Reported measurements

composition & method & magnetic order \\
\hline
BaFeO4 & experiment & antiferromagnetic \\
(NH3)K3C60 (powder, deuterated, ND3 in place of NH3) & experiment & antiferromagnetic \\
Fe3N (ε (hexagonal)) & experiment & ferromagnetic \\
Tm3Fe5O12 (Ia-3d, garnet) & experiment & ferrimagnetic \\
PbFe0.5Ta0.5O3 (perovskite) & experiment & antiferromagnetic \\
DyFeAl (P63/mmc, MgZn2 type, Fe sublattice antiparallel to Dy sublattice) & experiment & ferrimagnetic \\
EuTi0.8Nb0.2O3 & experiment & ferromagnetic \\
LiCoPO4 (olivine) & experiment & antiferromagnetic \\
EuCo2P2 (I4/mmm, ThCr2Si2 type, spiral along c, ferromagnetic basal planes, for Eu) & experiment & antiferromagnetic \\
NpIr2 (cubic) & experiment & antiferromagnetic \\
Fe2O3 (powder, γ, cubic) & experiment & ferrimagnetic \\
CeB6 (phase III, zero field, double-k noncollinear structure) & experiment & antiferromagnetic \\
MoSr2YCu2O8 (P4/mmm, polycrystal, 1212-type tetragonal, oxygen content 8-delta, coexists with superconductivity) & experiment & antiferromagnetic \\
CoS (P63/mmc, NiAs type) & experiment & antiferromagnetic \\
CoO (Fm-3m, NaCl type, fcc type 2) & experiment & antiferromagnetic \\
GdNiSn (Pnma, TiNiSi type) & experiment & antiferromagnetic \\